Measured properties

Al2SiO5 (sillimanite) was studied experimentally, and its elastic constant C12 equals 94.7 GPa.
As measured, SnO2 (P42/mnm, cassiterite (rutile structure), 298 K) is found to have an elastic constant C12 of 177.2 GPa.
As measured, KCl (Fm-3m, sylvite, 298 K) is found to have an elastic constant C12 of 7.05 GPa.
RbCl (90 K) was studied experimentally, and its elastic constant C12 equals 6.76 GPa.